Measured properties

| formula | density [g/cm³], measured |
|---|---|
| NbN (cubic, theoretical density) | 8.4 |
| BN (P63/mmc, hexagonal (graphite type)) | 2.2 |
| Sn (I41/amd, β, tetragonal A5) | 7.3 |
| Dy (printed as specific gravity) | 8.5 |